Laboratory data

Experiment gives PbNb0.5Fe0.5O3 (ceramic, for Fe, 298 K) a quadrupole splitting of 0.4 mm/s.